Laboratory data

Experiments find that ZnO (P63mc, wurtzite (B4)) has a unit cell of a = 3.26 Å, c = 5.21 Å.
Experiments find that Pb10(VO4)6F2 (apatite) has a unit cell of a = 10.11 Å.
Experiments find that Y2Si2O7 (orthorhombic) has a unit cell of a = 13.69 Å, b = 5.02 Å, c = 8.164 Å.
Experiment gives Cs4Th(NCS)8(H2O)2 (monoclinic) a unit cell of c = 16.22 Å.
Experiment gives SrCo0.4Al0.4Fe11.2O19 (P63/mmc, powder, M-type hexagonal, heated at 650 C, alpha-Fe2O3 also present, 298 K) a unit cell of a = 5.88 Å, c = 23.037 Å.
Experiments find that Al71.5Ni15.5Co13 (decagonal quasicrystal, S1 superstructure, rounded period along tenfold axis, along c) has a unit cell of c = 8 Å.
Experiments find that MnY2S4 (MnY2S4 type) has a unit cell of c = 3.76 Å.
Experiments find that Rh17Ge22 (tI156 chimney-ladder) has a unit cell of a = 5.604 Å, c = 78.45 Å.
Experiment gives MoS2 a unit cell of a = 3.15 Å, c = 12.3 Å.
Experiments find that NaCuO2 has a unit cell of a = 6.363 Å, b = 2.753 Å, c = 6.11 Å.
Experiment gives Ce (293 K) a unit cell of a = 5.16 Å.
Experiment gives NaSCN (Pmcn setting, 81 K) a unit cell of a = 4.038 Å, b = 5.602 Å, c = 13.281 Å.